Laboratory data

formula	density (measured) [g/cm³]
Cs2Th(MoO4)3 (Pnnm, X-ray density)	4.727
ZnSe2O5(H2O)3 (calculated from cell)	3.271
Ca3Fe2(SiO4)3 (andradite (cubic garnet))	3.859
NiBe (Pm-3m, B2)	6.25